compound & method & bulk modulus [GPa] \\
\hline
Co2SiO4 (olivine, adiabatic, Hill average of single-crystal constants, 298 K) & experiment & 148.2 \\
RbMnF3 (Pm-3m, perovskite, adiabatic, 300 K) & experiment & 67.5 \\
Li (83 K) & experiment & 13.63 \\
KI (cubic, from single-crystal elastic constants, 295 K) & experiment & 12.4 \\
PrRu4Sb12 (Im-3, filled skutterudite) & experiment & 111 \\
Ni80P20 (amorphous, 293 K) & experiment & 161 \\
Ti3GeC2 & experiment & 179 \\
NiO (isothermal, 298 K) & experiment & 199 \\